compound & method & hole mobility [cm²/(V s)] \\
\hline
Zn (Hall, 298 K) & experiment & 5.45 \\
ZnO (film, 9.5e+12 carriers per cm³, p-type, N-doped (0.2% NH3 flow), as-grown MOCVD film, Hall) & experiment & 4.39 \\